Bandgap
- Ge₁₀Lu₅Rh₄: 0 eV
- La₃Pd₄Ge₄: 0 eV
- SrHgGeSe₄: 2.42 eV
- Na₂SrGeS₄: 3.8 eV